Reported measurements

[measured] Nb (sublimation enthalpy at 298.15 K, 298 K): cohesive energy = 753 kJ/mol
[measured] Rh (Fm-3m, fcc, standard enthalpy of atomization, 298 K): cohesive energy = 556 kJ/mol
[measured] Po (standard atomisation enthalpy): cohesive energy = 144 kJ/mol
[measured] Pb: cohesive energy = 195.2 kJ/mol
[measured] Lu: cohesive energy = 427 kJ/mol
[measured] C (graphite, standard enthalpy of atomisation, 298 K): cohesive energy = 717 kJ/mol
[measured] Ru (sublimation enthalpy to atoms at 298 K, 298 K): cohesive energy = 650.6 kJ/mol
[measured] C (graphite, sublimation enthalpy to standard-state gas at 298 K, 298.15 K): cohesive energy = 716.68 kJ/mol
[measured] In (enthalpy of atomisation at 298 K, not 0 K, 298 K): cohesive energy = 243 kJ/mol
[measured] Ca (fcc, sublimation enthalpy at 298.15 K, 298 K): cohesive energy = 179 kJ/mol
[measured] Cd (atomisation enthalpy at 298 K, from standard state, 298 K): cohesive energy = 111.8 kJ/mol
[measured] Te (sublimation enthalpy to monatomic gas at 298 K, 298 K): cohesive energy = 196.7 kJ/mol
[measured] Ir (Fm-3m, fcc, standard enthalpy of atomisation, 298 K): cohesive energy = 665.2 kJ/mol
[measured] Te (standard enthalpy of atomisation): cohesive energy = 199 kJ/mol
[measured] Ba (standard enthalpy of vaporization to monatomic gas at 298 K, 298 K): cohesive energy = 179 kJ/mol
[measured] Sn (heat of atomization from standard state): cohesive energy = 302 kJ/mol